[measured] Rh2O3 (Pbcn, high-pressure orthorhombic): density = 8.3 g/cm³
[measured] B (rhombohedral, 293 K): density = 2.3 g/cm³
[measured] Mo (polycrystal, drawn wire): density = 10 g/cm³
[measured] NiFe2O4 (spinel): density = 5.4 g/cm³
[measured] KAlSi3O8 (C2/m, orthoclase, specific gravity): density = 2.6 g/cm³
[measured] HgI2 (β, orthorhombic): density = 6.1 g/cm³
[measured] NaAl3(PO4)2(OH)4 (brazilianite, from specific gravity): density = 2.9 g/cm³
[measured] NaI (260 K): density = 3.7 g/cm³
[measured] PbWO4 (stolzite, calculated from X-ray cell): density = 8.4 g/cm³
[measured] VBr2 (298 K): density = 4.6 g/cm³
[measured] Gd2SiO5: density = 6.7 g/cm³
[measured] Se (β): density = 4.4 g/cm³
[measured] LiSrAlF6 (P-31c, trigonal, 300 K): density = 3.5 g/cm³
[measured] CoSeO3(H2O)2 (P21/c, cobaltomenite, measured specific gravity): density = 3.4 g/cm³
[measured] K9In9GeSb22 (triclinic, calculated from X-ray cell): density = 4.9 g/cm³
[measured] As2O3 (monoclinic): density = 4.1 g/cm³
[measured] TlAsS2 (lorandite): density = 5.5 g/cm³
[measured] Ca2FeAlO5 (brownmillerite, given as specific gravity): density = 3.8 g/cm³
[measured] MgSO3(H2O)3: density = 2.1 g/cm³
[measured] Ni24Pd56P20 (amorphous): density = 10 g/cm³
[measured] Mg2Si2O6 (enstatite): density = 3.2 g/cm³
[measured] MnCO3 (rhombohedral): density = 3.7 g/cm³
[measured] KBe2(BO3)F2 (C2): density = 2.4 g/cm³
[measured] Cu2SiS3 (wurtzite, high-temperature allotrope, 300 K): density = 3.8 g/cm³
[measured] Fe3Al2Si3O12 (Ia-3d, almandite (garnet), 296 K): density = 4.3 g/cm³
[measured] NaCrSi2O6 (C2/c, ureyite, 298 K): density = 3.6 g/cm³
[measured] RbPrSiS4 (orthorhombic, calculated from X-ray cell): density = 3.5 g/cm³
[measured] Al2O3 (Fd-3m, γ): density = 3.4 g/cm³
[measured] Mn2SiO4 (293 K): density = 4.1 g/cm³
[measured] Eu5Sn3S12 (orthorhombic, from X-ray cell): density = 5.5 g/cm³
[measured] MnS (P63mc, wurtzite): density = 3.2 g/cm³
[measured] Be3N2 (cubic): density = 2.7 g/cm³